Values from experiment

## BaTiO3 (pure, ferroelectric-paraelectric transition)
Lab-measured results
ferroelectric Curie temperature: 393 K

## BaTiO3 (P4mm)
Lab-measured results
ferroelectric Curie temperature: 399 K

## CsH2AsO4
Lab-measured results
ferroelectric Curie temperature: 143 K

## BiFeO3 (perovskite, approximate)
Lab-measured results
ferroelectric Curie temperature: 1110 K

## Ca10.25Y0.167(PO4)7 (whitlockite type, noncentrosymmetric to centrosymmetric transition)
Lab-measured results
ferroelectric Curie temperature: 1159 K

## TbMnO3 (Pnma, orthorhombic perovskite)
Lab-measured results
ferroelectric Curie temperature: 28 K

## TbMn2O5
Lab-measured results
ferroelectric Curie temperature: 38 K

## Bi2WO6 (russellite)
Lab-measured results
ferroelectric Curie temperature: 1223 K

## SrTiO3 (18O-enriched, approximate)
Lab-measured results
ferroelectric Curie temperature: 25 K

## PbFe0.5Nb0.5O3
Lab-measured results
ferroelectric Curie temperature: 393 K

## Li2Ge7O15 (Cr3+-doped)
Lab-measured results
ferroelectric Curie temperature: 283.5 K

## TlInS2
Lab-measured results
ferroelectric Curie temperature: 202 K

## PbTa2O6
Lab-measured results
ferroelectric Curie temperature: 533 K

## Pb0.62Bi0.38Mg0.19Ti0.81O3 (tetragonal perovskite, approximate value)
Lab-measured results
ferroelectric Curie temperature: 800 K

## TbMnO3 (polarization appears at second magnetic transition)
Lab-measured results
ferroelectric Curie temperature: 28 K

## Ge0.1Sn0.9Te (cubic to rhombohedral on cooling)
Lab-measured results
ferroelectric Curie temperature: 130 K

## TlGaSe2 (first-order lock-in transition from incommensurate phase)
Lab-measured results
ferroelectric Curie temperature: 107 K

## Pb0.9904Ge0.0096Te (p-type, zero magnetic field, cubic to rhombohedral transition)
Lab-measured results
ferroelectric Curie temperature: 34 K

## Sr3.75Ba1.25Nb10O30 (tetragonal tungsten bronze, diffuse transition, approximate)
Lab-measured results
ferroelectric Curie temperature: 330 K

## RbLiSO4 (onset of ferroelectric commensurate phase, below an antiferroelectric commensurate phase)
Lab-measured results
ferroelectric Curie temperature: 461 K

## PbTiO3 (P4mm, tetragonal perovskite)
Lab-measured results
ferroelectric Curie temperature: 763 K

## Ba0.05Sr0.95TiO3
Lab-measured results
ferroelectric Curie temperature: 40 K

## RbH3(SeO3)2 (approximate; transition from incommensurate to monoclinic ferroelectric phase)
Lab-measured results
ferroelectric Curie temperature: 153 K

## KNbO3
Lab-measured results
ferroelectric Curie temperature: 708 K

## Pb3MgNb2O9 (ceramic, relaxor, approximate value)
Lab-measured results
ferroelectric Curie temperature: 250 K

## SrBi2(Nb0.3333Ta0.6667)2O9 (lambda-transition maximum)
Lab-measured results
ferroelectric Curie temperature: 585 K

## LiNbO3 (LiNbO3 type)
Lab-measured results
ferroelectric Curie temperature: 1483 K

## SbSI (along c)
Lab-measured results
ferroelectric Curie temperature: 296 K

## LiNbO3 (approximate)
Lab-measured results
ferroelectric Curie temperature: 1470 K

## LiNbO3 (stoichiometric composition)
Lab-measured results
ferroelectric Curie temperature: 1466 K

## BaTiO3 (first-order paraelectric-ferroelectric transition)
Lab-measured results
ferroelectric Curie temperature: 395 K

## SbSI (first-order transition)
Lab-measured results
ferroelectric Curie temperature: 295 K